Reported measurements

compound	Curie temperature (lab-measured) [K]
GdFe10.5W0.5Mo (I4/mmm, ThMn12 type)	500
La0.6Ca0.4MnO3	269
Ca0.5Sr1.5FeReO6 (double perovskite)	435
La0.9Sr0.1MnO3	150